Laboratory data

composition	size of the conduction band offset (experimental) [eV]
Ga2O3 (HfSiO4 by ALD, with HfSiO4, HfSiO4's edge is higher)	2.38
InN (on n-type GaN, with GaN)	1.68
Ga2O3 (amorphous, amorphous Ga2O3, by PLD, with Si, Ga2O3's edge is higher)	0.2
In0.53Ga0.47As (with In0.52Al0.48As, In0.52Al0.48As's edge is higher)	0.51